Experiment gives Ga2O3 (film, β, 3d, for Ga) a core-level binding energy of 20.8 eV.
Experiment gives ZnO (O 1s, lattice oxygen, approximate value, for O) a core-level binding energy of 529 eV.
Experiments find that Ba (4d3/2, for Ba) has a core-level binding energy of 92.6 eV.
Experiments find that SnO2 (O 1s, referenced to adventitious C 1s at 284.6 eV, for O) has a core-level binding energy of 530.1 eV.
Experiment gives Re (4s, for Re) a core-level binding energy of 625.4 eV.
Experiments find that Na2Al2Si3O10(H2O)2 (natrolite, 2p, for Si) has a core-level binding energy of 102.22 eV.
Experiment gives K2UF6 (powder, 2p3/2, relative to vacuum, charging-corrected with C 1s = 290.0 eV, for K) a core-level binding energy of 297.8 eV.
Experiments find that La1.85Ba0.15CuO4 (2p3/2 (L3), for Cu) has a core-level binding energy of 933.3 eV.
Experiment gives KF (2p3/2, for K) a core-level binding energy of 292.3 eV.
Experiments find that TiO2 (film, 1s, oxide layer on NaOH-treated Ti, for O) has a core-level binding energy of 530.5 eV.
Experiment gives SiO2 (O 1s, for O) a core-level binding energy of 533.7 eV.
Experiment gives Gd (5s, exchange-split, for Gd) a core-level binding energy of 43.5 eV.
Experiments find that MgF2 (2p, for Mg) has a core-level binding energy of 50.9 eV.
Experiments find that Mn2O3 (O 1s, average of database entries, for O) has a core-level binding energy of 529.5 eV.
Experiment gives Pb (5d5/2, for Pb) a core-level binding energy of 17.52 eV.
Experiment gives Co (3p, for Co) a core-level binding energy of 60 eV.
Experiment gives VO2 (film, O 1s, V-O lattice component, film on Al2O3(0001), for O) a core-level binding energy of 529.81 eV.
Experiments find that Cu (3p1/2, for Cu) has a core-level binding energy of 77.2 eV.
Experiment gives CdSe (film, Cd 3d5/2, relative to valence band maximum, for Cd) a core-level binding energy of 403.86 eV.
Experiment gives TiO2 (film, 2p1/2, nanoporous undoped film, for Ti, 298 K) a core-level binding energy of 464.3 eV.
Experiments find that Pt (film, 4f7/2, for Pt) has a core-level binding energy of 71.5 eV.
Experiments find that Ho (4s, for Ho) has a core-level binding energy of 432.4 eV.
Experiment gives Zr (4p3/2, for Zr) a core-level binding energy of 27.1 eV.
Experiment gives Na2MoO4(H2O)2 (3p1/2, referenced to C 1s = 290.0 eV, for Mo) a core-level binding energy of 421.8 eV.